Experimental results

Ge25Se75 (amorphous, 293 K) | measured | bulk modulus 12.3 GPa
AgCl (from elastic constants, 295 K) | measured | bulk modulus 43.4 GPa
LiF (298 K) | measured | bulk modulus 68.8 GPa
Sm (trigonal) | measured | bulk modulus 37.8 GPa
Cd (Reuss value from measured single-crystal elastic constants, 140 K) | measured | bulk modulus 50.8 GPa
Fe2O3 (R-3c, hematite, 298 K) | measured | bulk modulus 203 GPa
SiO2 (stishovite, isothermal) | measured | bulk modulus 284 GPa
Sb (adiabatic) | measured | bulk modulus 38 GPa
ThSe (6-coordinated) | measured | bulk modulus 125 GPa
LiH (natural Li isotopes, adiabatic, 298 K) | measured | bulk modulus 31.95 GPa
BaS (8-coordinate, high-pressure phase) | measured | bulk modulus 21.4 GPa
LiCl (Fm-3m, rock salt, adiabatic, 295 K) | measured | bulk modulus 31.82 GPa
SiO2 (P42/mnm, stishovite, isothermal, fitted K' = 1.7) | measured | bulk modulus 313 GPa
Se | measured | bulk modulus 7.9 GPa
Bi (trigonal, Reuss value derived from single-crystal elastic constants, 293 K) | measured | bulk modulus 33.7 GPa
SiC (ceramic, armour-grade tile, density 3.154 g/cm3) | measured | bulk modulus 198 GPa
TlBr (Pm-3m, CsCl type, adiabatic, 300 K) | measured | bulk modulus 22.43 GPa
Al2O3 (isothermal, isotropic average from single-crystal moduli, 1800 K) | measured | bulk modulus 204.7 GPa
NaCa2Mg4AlSi6Al2O22(OH)2 (pargasite, linear P-V fit) | measured | bulk modulus 97 GPa
TiO2 (I41/amd, anatase, isothermal) | measured | bulk modulus 179 GPa
Mg2SiO4 (isothermal, isotropic average, 1700 K) | measured | bulk modulus 95.2 GPa
ZnO (4-coordinated) | measured | bulk modulus 142.6 GPa
H2O (ice VII, extrapolated from 2.3-128 GPa data, 298 K) | measured | bulk modulus 23.7 GPa
K (isothermal, 80 K) | measured | bulk modulus 3.6 GPa
H2O (ice, near the melting point, not room temperature) | measured | bulk modulus 7.7 GPa
RbI (6-coordinated) | measured | bulk modulus 11.3 GPa
Ni (polycrystal, unmagnetised, soft, approximate, 293 K) | measured | bulk modulus 177.3 GPa
V | measured | bulk modulus 155.6 GPa
NH4Cl (solid, 290 K) | measured | bulk modulus 18.5 GPa
Li2O (anticotunnite) | measured | bulk modulus 188 GPa
Sn | measured | bulk modulus 54.5 GPa
KI (adiabatic) | measured | bulk modulus 12.2 GPa